## K2Ti6O13 (whisker, along its axis, 298 K)
Measured results
Young's modulus: 274 GPa

## Sn (polycrystal, annealed, commercial purity)
Measured results
Young's modulus: 47 GPa

## Al87La8Ni5 (amorphous, 298 K)
Measured results
Young's modulus: 88.9 GPa

## Ti0.7Nb0.3 (polycrystal, β, annealed 800 °C, water quenched)
Measured results
Young's modulus: 66 GPa

## Ti0.564Nb0.436 (polycrystal, water-quenched after 24 h at 900 C, 298 K)
Measured results
Young's modulus: 84 GPa

## MgF2 (P42/mnm)
Measured results
Young's modulus: 137 GPa

## Mo (quasi-isotropic, 298 K)
Measured results
Young's modulus: 321.83 GPa

## SiC (ceramic, 97% dense, 293 K)
Measured results
Young's modulus: 420 GPa

## Sr
Measured results
Young's modulus: 15.6 GPa

## SiO2 (amorphous, fibre, 298 K)
Measured results
Young's modulus: 72.6 GPa

## Si3N4 (microscale structure)
Measured results
Young's modulus: 255 GPa

## MgAl2O4 (polycrystal, cubic, isotropic average from single-crystal data, 293 K)
Measured results
Young's modulus: 271 GPa